Laboratory data

compound, source, linear thermal expansion coefficient [10⁻⁶/K]
"C (graphite, average, commercial material, 293 K)", measured, 5.4
SiC (β (3C)), measured, 2.77
Ti (578 K), measured, 8.83
"Pt (film, out-of-plane, film on Si substrate, under in-plane compressive stress, along [111])", measured, 12
"SiO2 (β1 tridymite, mean from 25 C, includes α-β1 transition, 298 to 390 K)", measured, 25
"Zn (along a, 500 K)", measured, 17.8
In (100 K), measured, 25.4
"Ca0.15Fe0.85SiO3 (pyroxene, along a, 297 to 773 K)", measured, 18.9
"In (in the basal plane, 300 K)", measured, 53.9
LiF (cubic), measured, 34.4
"CrB2 (P6/mmm, AlB2 type)", measured, 11.1
"ScAlO3 (perovskite, along c, 293 to 973 K)", measured, 10
NaCl (293 K), measured, 39.1
"Sn (A5, mean, mostly over 0-100 C)", measured, 24
"Al (Fm-3m, fcc, commercial purity, 99.5%, 373 to 573 K)", measured, 25.6
"Mg2Al4Si5O18 (ceramic, cordierite, mean up to 100 C)", measured, 0.2
"PbCl2 (orthorhombic, along b, 298 K)", measured, 39
"CsCl (Pm-3m, CsCl structure, 600 K)", measured, 62
"Mn1.2Cr1.8O4 (spinel, mean value)", measured, 6.8
"KCl (Fm-3m, NaCl structure, 800 K)", measured, 52.8
"Hg0.8Cd0.2Te (F-43m, zincblende, 300 K)", measured, 4.3
"Sc2Si2O7 (ceramic, 298 to 1723 K)", measured, 5.37
"La10Si5AlO26.5 (P63/m, ceramic, apatite, 91.6% dense, 473 to 1173 K)", measured, 9.08
NbB2 (along a), measured, 5.9